Values from experiment

Task: give the experimental result for Ho (P63/mmc, hcp, 298 K).
Answer: resistivity 81.4 μΩ cm

Task: give the experimental result for Cr (electrical conductivity, 298 K).
Answer: resistivity 12.8 μΩ cm

Q: What resistivity has been measured for Al0.0090Mg0.9910 (400 K)?
A: 8.03 μΩ cm.

Q: What resistivity has been measured for Ni (Fm-3m, fcc, limit for highest purity, annealed, 273 K)?
A: 6.58 μΩ cm.

Task: give the experimental result for Mg (77 K).
Answer: resistivity 0.55 μΩ cm

Q: What resistivity has been measured for Cu (oxygen-free high-conductivity grade, 293 K)?
A: 1.75 μΩ cm.

Q: What resistivity has been measured for Ga (polycrystal, orthorhombic, 293 K)?
A: 15.05 μΩ cm.

Task: give the experimental result for Ni (polycrystal, resistance wire, nominal DIN standard value, 293 K).
Answer: resistivity 8 μΩ cm

Task: give the experimental result for Ni86Fe14 (298 K).
Answer: resistivity 15 μΩ cm

Q: What resistivity has been measured for Np (α, orthorhombic, 310 K)?
A: 116.4 μΩ cm.

Task: give the experimental result for Co (99% pure).
Answer: resistivity 7 μΩ cm

Q: What resistivity has been measured for Gd (300 K)?
A: 141 μΩ cm.

Task: give the experimental result for Rh (fcc, about 99.9% purity, 300 K).
Answer: resistivity 5.01 μΩ cm

Q: What resistivity has been measured for Mo (ideal, residual resistivity subtracted, 160 K)?
A: 2.27 μΩ cm.

Task: give the experimental result for Co (residual resistivity 0.45 uohm cm included, 293 K).
Answer: resistivity 6.85 μΩ cm

Q: What resistivity has been measured for Ga (along principal axis 3, 298 K)?
A: 7.87 μΩ cm.

Task: give the experimental result for Cu (typical value).
Answer: resistivity 1.72 μΩ cm

Q: What resistivity has been measured for Fe0.971Si0.029 (1.5% Si by weight)?
A: 29 μΩ cm.

Task: give the experimental result for Sb (electrical conductivity).
Answer: resistivity 41.7 μΩ cm

Q: What resistivity has been measured for CeN?
A: 19.9 μΩ cm.

Q: What resistivity has been measured for Ag (273 K)?
A: 1.506 μΩ cm.

Task: give the experimental result for WSi2 (film, co-sputtered alloy film, sintered at 1000 C, 300 K).
Answer: resistivity 70 μΩ cm

Q: What resistivity has been measured for W (Im-3m, bcc, ideal resistivity, impurity part subtracted, 273.15 K)?
A: 4.89 μΩ cm.

Q: What resistivity has been measured for Ce (approximate, 295 K)?
A: 80 μΩ cm.